Laboratory data

compound, source, superconducting temperature [K]
"YBa2Cu3O7 (film, zero resistance, laser-ablated 0.27 um film on SrTiO3, nominal O7-delta, oxygen content not determined)", measured, 85
"NbC0.97 (Fm-3m, B1, disordered)", measured, 8.9
"V3Ir (Pm-3n, A15)", measured, 1.39
"TlCa2Ba2Cu3O9 (tetragonal, nominal oxygen content, printed as Oy)", measured, 115